According to lab measurements, CuCr0.3Rh1.7Se4 (Fd-3m, spinel) has a Curie-Weiss temperature of 120 K.

In the laboratory, HoAuGa (Pnma, TiNiSi type) shows a Curie-Weiss temperature of 3.5 K.

According to lab measurements, Co2HfGa (Fm-3m, L2_1) has a Curie-Weiss temperature of 188 K.

In the laboratory, Ti8O15 (Curie-Weiss fit above the transition up to 500 K, with temperature-independent term) shows a Curie-Weiss temperature of -55.22 K.

In the laboratory, La5Re3FeO16 (pillared perovskite) shows a Curie-Weiss temperature of -84 K.

In the laboratory, U0.9Gd0.1Ga2 (P6/mmm, AlB2 type) shows a Curie-Weiss temperature of 95 K.

According to lab measurements, URh2Ge2 (in the basal plane) has a Curie-Weiss temperature of -19 K.

According to lab measurements, Er2O2Bi (polycrystal) has a Curie-Weiss temperature of -19.4 K.

In the laboratory, Gd0.56Nb0.44 (amorphous) shows a Curie-Weiss temperature of 90 K.

In the laboratory, Na2MgFeF7 shows a Curie-Weiss temperature of -2.1 K.

In the laboratory, CeZn2 (Imma, KHg2 type) shows a Curie-Weiss temperature of 24 K.

According to lab measurements, NaCrS2 has a Curie-Weiss temperature of 37 K.

In the laboratory, EuAg0.67Si1.33 (P6/mmm, AlB2 type) shows a Curie-Weiss temperature of 21 K.

According to lab measurements, TbFe4As12 (Im-3, polycrystal, filled skutterudite, Curie-Weiss fit above 150 K) has a Curie-Weiss temperature of 16 K.

According to lab measurements, Nb6I11 (fit above 300 K, corrected for diamagnetism and temperature-independent paramagnetism) has a Curie-Weiss temperature of -470 K.

According to lab measurements, CeNi5 has a Curie-Weiss temperature of -90 K.

In the laboratory, CuK2(SO4)2(H2O)6 (powder, approximate) shows a Curie-Weiss temperature of 0.035 K.

In the laboratory, LaCrO3 (perovskite) shows a Curie-Weiss temperature of -576 K.

In the laboratory, Er (along c) shows a Curie-Weiss temperature of 62 K.

In the laboratory, Sr6.1Ca3.3Bi0.1Y0.3Cu16.4O29 (Curie-Weiss term of unpaired chain Cu spins, fitted with constant and dimer terms, along a) shows a Curie-Weiss temperature of -3.5 K.

In the laboratory, MgV2O4 (Fd-3m, spinel) shows a Curie-Weiss temperature of -750 K.

According to lab measurements, EuH2 (polycrystal) has a Curie-Weiss temperature of 25 K.

According to lab measurements, CePt2Ge2 has a Curie-Weiss temperature of -31 K.

According to lab measurements, CePtSi (I41md, LaPtSi type) has a Curie-Weiss temperature of -47 K.